composition, source, static permittivity
(Bi0.5Na0.5TiO3)0.82(Bi0.5K0.5TiO3)0.16(KNbO3)0.02 (at 1 kHz), experimental, 1437
"Bi4Ti3O12 (film, at 100 kHz, preferred c-axis orientation with minor a-axis component, along c)", experimental, 150
"BaTiO3 (ceramic, 1 kHz, 1 um grains, 95-99 vol% BaTiO3, 298 K)", experimental, 3300
GaAs (p-type), experimental, 13.1